## AsS (realgar, specific gravity of mineral)
Experimental results
density: 3.5 g/cm³

## AgI
Experimental results
density: 5.675 g/cm³

## Zn2SiO4 (R-3, willemite, X-ray density)
Experimental results
density: 4.25 g/cm³

## DyGaSe3 (orthorhombic)
Experimental results
density: 7.16 g/cm³

## Mo (fibre or wire)
Experimental results
density: 10.2 g/cm³

## Cu12As4S13 (I-43m, tetrahedrite, 298 K)
Experimental results
density: 4.642 g/cm³

## NaCa2Al2(AsO4)2F4(OH)2(H2O) (esperanzaite, monoclinic, calculated from X-ray cell)
Experimental results
density: 3.36 g/cm³

## Ag2O (298 K)
Experimental results
density: 7.22 g/cm³